[measured] CuFe2(PO4)2(OH)2 (P21/c, at 598 nm, hentschelite, greatest principal value): refractive index = 1.945
[measured] SiO2 (at 404.6 nm, quartz, relative to air, along c, 288 K): refractive index = 1.5667
[measured] CeBr3 (at 380 nm): refractive index = 2.09
[measured] CdS (at 530 nm, hexagonal, along c): refractive index = 2.654